By experiment, one obtains for (BiS)1.2(TiS2)2 (polycrystal, VT1 mode, governed by interlayer bonding, textured polycrystal, in the basal plane) a transverse speed of sound of 1350 m/s.
By experiment, one obtains for ZnO (ceramic, conventionally sintered, extrapolated to zero porosity) a transverse speed of sound of 2868 m/s.
By experiment, one obtains for NaCN (Fm-3m, cubic, NaCl type (NaCN I), slow transverse mode, along [110], 413 K) a transverse speed of sound of 920 m/s.
Measurements on Ti (P63/mmc, polycrystal, hcp) yield a transverse speed of sound of 3092 m/s.
By experiment, one obtains for ZrFe2 (Fd-3m, polycrystal, C15 Laves, 0.9% porosity) a transverse speed of sound of 3142 m/s.
By experiment, one obtains for SiO2 (quartz, 0° Y-cut thickness shear, constant field) a transverse speed of sound of 3850 m/s.
By experiment, one obtains for LiNbO3 (x-axis, along a) a transverse speed of sound of 4800 m/s.
By experiment, one obtains for PuO2 a transverse speed of sound of 2868 m/s.
By experiment, one obtains for LaB6 (polarization [001], along [110], 300 K) a transverse speed of sound of 4335 m/s.
Measurements on SiO2 (amorphous, film, electron-beam evaporated in high vacuum, contains about 1 to 5% OH) yield a transverse speed of sound of 2530 m/s.
By experiment, one obtains for Eu2O3 (from Debye sound velocity with bulk modulus 147 GPa and density 7.42 g/cm3) a transverse speed of sound of 2296 m/s.
By experiment, one obtains for Hf a transverse speed of sound of 2000 m/s.
By experiment, one obtains for Zn4Si2O7(OH)2(H2O) (hemimorphite, single observed shear mode, near a-b plane; along = direction cosines, along [-0.043,0.998,-0.036], 298 K) a transverse speed of sound of 2692 m/s.
Measurements on CaCO3 (R-3c, calcite, isotropic average, natural mineral) yield a transverse speed of sound of 3390 m/s.
Measurements on Mo yield a transverse speed of sound of 3510 m/s.
Measurements on TiN (film, 298 K) yield a transverse speed of sound of 5110 m/s.
By experiment, one obtains for Zn4Si2O7(OH)2(H2O) (hemimorphite, single observed shear mode, near a-c plane; along = direction cosines, along [-0.576,0.022,-0.817], 298 K) a transverse speed of sound of 2972 m/s.
Measurements on Ba8Ga16Ge30 (clathrate) yield a transverse speed of sound of 2795 m/s.
By experiment, one obtains for K0.8Na0.2NbO3 (orthorhombic, poled along [001]C, multidomain, polarised parallel to poling, gives c44D, along [100], 298 K) a transverse speed of sound of 4470 m/s.
Measurements on Bi6Cu2Se3.2Cl0.8O6 (polycrystal) yield a transverse speed of sound of 1700 m/s.
Measurements on Ce yield a transverse speed of sound of 1330 m/s.
By experiment, one obtains for Si3N4 (ceramic) a transverse speed of sound of 6000 m/s.
Measurements on Ni (unmagnetized, hard, 293 K) yield a transverse speed of sound of 3078 m/s.
By experiment, one obtains for Ag (along [111]) a transverse speed of sound of 1560 m/s.